Values from experiment

[measured] Sr (film, at 578 nm, evaporated): extinction coefficient = 2.13
[measured] Au (at 200 nm, 298 K): extinction coefficient = 1.151
[measured] PbTe (film, at 1500 nm, indicative, varies with preparation): extinction coefficient = 0.358
[measured] SiO2 (amorphous, at 60 nm, fused silica): extinction coefficient = 0.497
[measured] Au (at 4830 nm): extinction coefficient = 33
[measured] Sn (at 588 nm, bulk metal): extinction coefficient = 4.512
[measured] Rh (at 427.5 nm): extinction coefficient = 4.36
[measured] BN (ceramic, at 1e+06 nm, at 300 GHz, partly sample-dependent): extinction coefficient = 0.001